Measured properties

C (diamond, 298 K) was studied experimentally, and its static permittivity equals 5.7.
As measured, BaTiO3 (ceramic, at 1 kHz, conventional sintering) is found to have a static permittivity of 3088.
As2S3 (along a) was studied experimentally, and its static permittivity equals 12.1.
As measured, ZnS (component 11, unclamped, at 10 kHz, 77 K) is found to have a static permittivity of 8.14.